Experimental results

TlGdTe2 (monoclinic) by measurement -> density 7.2 g/cm³
K2Sn4Se8 (monoclinic, calculated from X-ray cell) by measurement -> density 4.4 g/cm³
MgB2 by measurement -> density 2.6 g/cm³
KCNO (fulminate) by measurement -> density 1.8 g/cm³
Gd2C3 (I-43d, Pu2C3 type) by measurement -> density 8 g/cm³
CaMgPO4F (isokite) by measurement -> density 3.2 g/cm³
Ta (Im-3m, bcc, uncertain, 298 K) by measurement -> density 17 g/cm³
Co3(AsO4)2(H2O)8 (erythrite, given as specific gravity) by measurement -> density 3.1 g/cm³
C (diamond, 300 K) by measurement -> density 3.5 g/cm³
CdSiO3 (rhombic) by measurement -> density 4.9 g/cm³
BaCdGeSe4 (orthorhombic, calculated from X-ray cell) by measurement -> density 5.1 g/cm³
Ag3SbS3 (pyrostilpnite) by measurement -> density 5.9 g/cm³